Values from experiment

composition	density (measured) [g/cm³]
ZnO (P63mc, zincite)	5.5
Si (nominal density)	2.33
CdS (P63mc, greenockite (wurtzite), synthetic)	4.82
TeO2 (paratellurite, 293 K)	5.9
AmF4 (monoclinic, 298 K)	7.34
MnO(OH) (manganite, specific gravity)	4.27
Pb2Ca7Si6O14(OH)10(SO4)2 (roeblingite)	3.433
NH4CNS (listed as specific gravity)	1.305
Cd (initial density of shock-compression sample)	8.64
Sb (at STP)	6.691
La (fcc)	6.18
LaHoPbSi2S8 (trigonal, calculated from X-ray cell)	4.476
TcAl6	3.83
Zn2(PO4)(OH) (tarbuttite)	4.15
Rb (298 K)	1.56
MoCl2	3.718
Cu3(SO3)2(H2O)2 (Chevreul's salt)	3.57
CdSe (P63mc, cadmoselite (β))	5.6
Fe3C (cementite)	7.66
Fe3O4 (magnetite, specific gravity of mineral)	5.18
Ca3Cr2(SiO4)3 (garnet)	3.77
CaAl2(PO4)2(OH)2(H2O) (gatumbaite)	2.92
CdCr2O4 (cubic, 290 K)	5.79
RbMnCl3(H2O)2 (P-1, β, calculated from unit cell)	2.61